Values from experiment

Ni (approximate) by measurement -> vacancy formation energy 160 kJ/mol